Experimental results

[measured] Gd (isotropic mean value): Poisson's ratio = 0.257
[measured] Cu (commercial oxygen-free copper): Poisson's ratio = 0.36
[measured] Gd3Ga5O12 (garnet, Hill average of single-crystal constants, adiabatic, 298 K): Poisson's ratio = 0.281
[measured] Mo (bcc): Poisson's ratio = 0.293
[measured] Ni (polycrystal, >99% pure, annealed, 298 K): Poisson's ratio = 0.31
[measured] ZrC: Poisson's ratio = 0.192
[measured] SiC (ceramic, sintered, 1273 K): Poisson's ratio = 0.17
[measured] Au (polycrystal, 99.99% purity, wrought and annealed): Poisson's ratio = 0.42
[measured] Fe (α, bcc, 298 K): Poisson's ratio = 0.283
[measured] Ti (polycrystal, commercially pure 99.5 wt% Ti, annealed, 298 K): Poisson's ratio = 0.34
[measured] SiO2 (amorphous, silica glass, 296 K): Poisson's ratio = 0.17
[measured] BN (F-43m, cubic, isotropic aggregate average from single-crystal elastic constants, 298 K): Poisson's ratio = 0.121
[measured] ThO2 (ceramic, from measured Young's and shear moduli extrapolated to zero porosity, 298 K): Poisson's ratio = 0.297
[measured] C (graphite, in-plane, in the basal plane): Poisson's ratio = 0.165
[measured] Ag (quasi-isotropic, 298 K): Poisson's ratio = 0.3701
[measured] Pt0.798Ir0.202 (673 K): Poisson's ratio = 0.371
[measured] UO2 (cubic): Poisson's ratio = 0.302
[measured] Pb (Fm-3m, polycrystal, fcc): Poisson's ratio = 0.409
[measured] V (commercial-purity metal): Poisson's ratio = 0.35
[measured] Fe ((111) face, in-plane ratio of (111) plane, from elastic compliances): Poisson's ratio = 0.383
[measured] MnO (isotropic aggregate average, 400 K): Poisson's ratio = 0.303
[measured] Si ((100) face, in the (100) plane, along [110]): Poisson's ratio = 0.063
[measured] BaF2 (polycrystal, cubic, isotropic average from single-crystal data, 293 K): Poisson's ratio = 0.31
[measured] W (Im-3m, bcc, -S12/S11 from single-crystal compliances, along [100]): Poisson's ratio = 0.28
[measured] ZnS (sphalerite, CVD material): Poisson's ratio = 0.29
[measured] Ce (γ): Poisson's ratio = 0.248
[measured] Al2O3 (ceramic, >99% alumina, 873 K): Poisson's ratio = 0.25
[measured] SiC (ceramic, pressureless sintered): Poisson's ratio = 0.18
[measured] MgF2: Poisson's ratio = 0.308
[measured] Zn (polycrystal, textured rolled sheet, 2.27 mm thick, along transverse direction): Poisson's ratio = 0.226
[measured] LiH (polycrystal, 7Li isotope, 298 K): Poisson's ratio = 0.08
[measured] Lu (298 K): Poisson's ratio = 0.261